- EuCl2 (powder, PbCl2 type, Pbnm setting, 298 K): unit cell (measured) c = 4.505 Å
- Na5Fe2CoF14 (powder, chiolite type, tetragonal, 298 K): unit cell (measured) a = 7.33 Å, c = 10.34 Å
- UAl2 (face-centered cubic): unit cell (measured) a = 7.795 Å
- Pu (α, mP16, 298 K): unit cell (measured) a = 6.183 Å, b = 4.822 Å, c = 10.968 Å
- V4O9 (orthorhombic, Pnma (or Pn2_1a)): unit cell (measured) a = 17.926 Å, b = 3.631 Å, c = 9.396 Å
- CuGa2 (approximately Cu2Sb type, approximate composition): unit cell (measured) a = 2.83 Å, c = 5.84 Å
- TiMo0.13 (Im-3m, β-Ti, 298 K): unit cell (measured) a = 3.251 Å
- Cu5FeS4 (bornite, low-temperature form): unit cell (measured) a = 10.95 Å, b = 21.862 Å, c = 10.95 Å
- CuCr2S4 (Fd-3m, spinel): unit cell (measured) a = 9.82 Å
- K2O (cF12): unit cell (measured) a = 6.45 Å
- Rh (fcc, 293 K): unit cell (measured) a = 3.803 Å
- Ni5P4 (P63mc, Ni5P4 type, annealed at 850 C): unit cell (measured) a = 6.801 Å, c = 11.006 Å
- Co5Zn21 (gamma-brass type): unit cell (measured) a = 8.9 Å
- Ru2MnSn (Fm-3m, L21, 298 K): unit cell (measured) a = 6.217 Å
- TbNi2Al3 (HoNi2.6Ga2.4 type): unit cell (measured) a = 8.93 Å, c = 3.972 Å
- Ca3SiO5 (monoclinic M_II): unit cell (measured) a = 12.23 Å, b = 7.03 Å, c = 24.96 Å
- BaGa2GeSe6 (trigonal): unit cell (measured) c = 9.09 Å
- USiS (tetragonal): unit cell (measured) a = 3.767 Å, c = 8.285 Å
- CuFeO2 (R-3m, CsCl2I type): unit cell (measured) a = 3.028 Å, c = 17.094 Å
- Yb2Fe3O7 (P63/mmc, (2,1)-type): unit cell (measured) c = 28.45 Å
- PbClI (PbCl2 type): unit cell (measured) a = 9.669 Å, b = 8.2 Å, c = 4.605 Å
- Tl2NaBi(NO2)6 (J2_1 or related): unit cell (measured) a = 11.01 Å
- WO3 (slightly distorted ReO3 type, 298 K): unit cell (measured) a = 7.28 Å, b = 7.48 Å, c = 3.82 Å
- Cu2ZnSiTe4 (I-42m, stannite, 300 K): unit cell (measured) a = 5.972 Å, c = 11.797 Å